Measurements on Cu (low-temperature limit, calorimetric, 1 to 20 K) yield a Debye temperature of 334 K.

By experiment, one obtains for Eu (bcc, calorimetric, 0 K) a Debye temperature of 127 K.

By experiment, one obtains for Ne (solid, limit as T approaches 0 K) a Debye temperature of 75 K.

By experiment, one obtains for Cu (from room-temperature elastic constants, elastic, 298 K) a Debye temperature of 332 K.